Experimental results

## Cr (293 K)
Lab-measured results
density: 7.09 g/cm³

## Mg2NiH4
Lab-measured results
density: 2.72 g/cm³